Experimental results

Experiments find that Be (polycrystal, for V, 1173 to 1423 K) has a diffusion prefactor D0 of 29 cm²/s. Experiment gives Ni (fcc, dilute limit, lowest of three temperature ranges, for H) a diffusion prefactor D0 of 0.0018 cm²/s. Experiments find that Cu0.72Zn0.28 (α, intrinsic diffusion coefficient in alloy, for Zn, 973 to 1183 K) has a diffusion prefactor D0 of 2.1 cm²/s. Experiments find that Si (vacancy diffusion, for Al) has a diffusion prefactor D0 of 8 cm²/s. Experiments find that NaCl (vacancy-pair contribution only, for Cl) has a diffusion prefactor D0 of 990 cm²/s. Experiments find that Ge (for Ga) has a diffusion prefactor D0 of 40 cm²/s. Experiments find that Si (interstitial diffusion, fit to combined high- and low-temperature data, for Fe, 293 to 1473 K) has a diffusion prefactor D0 of 0.0013 cm²/s. Experiment gives ZrSiO4 (I41/amd, zircon, 4He, natural, radiation dose 1.5e18 alpha/g, for He, along c) a diffusion prefactor D0 of 0.026 cm²/s. Experiments find that Be (polycrystal, for V) has a diffusion prefactor D0 of 29 cm²/s. Experiment gives ZrO2 (monoclinic, self-diffusion, pO2 1 atm, for O, 873 to 1273 K) a diffusion prefactor D0 of 0.023 cm²/s. Experiments find that Fe (for Au) has a diffusion prefactor D0 of 0.7 cm²/s. Experiments find that CdS (undoped, Cd-saturated, for Cd, 1023 to 1273 K) has a diffusion prefactor D0 of 3.4 cm²/s. Experiment gives MoSi2 (reactive diffusion, layer grown on Mo, for Si, 1473 to 1623 K) a diffusion prefactor D0 of 0.8 cm²/s. Experiments find that NiCr2O4 (for Fe) has a diffusion prefactor D0 of 0.0014 cm²/s. Experiments find that Ge (for O, 773 to 1073 K) has a diffusion prefactor D0 of 0.17 cm²/s. Experiment gives Na2Si5O11 (amorphous, glass, self-diffusion, for Na, 473 to 773 K) a diffusion prefactor D0 of 0.029 cm²/s. Experiments find that GaAs (intrinsic, 1 atm arsenic vapour pressure, above 736 C, for Ga) has a diffusion prefactor D0 of 0.64 cm²/s. Experiment gives GaAs (purest Mg, assumed distribution, for Mg) a diffusion prefactor D0 of 0.026 cm²/s. Experiment gives GaAs (donor dopant, for S) a diffusion prefactor D0 of 4000 cm²/s. Experiments find that Au (self-diffusion, for Au) has a diffusion prefactor D0 of 0.11 cm²/s.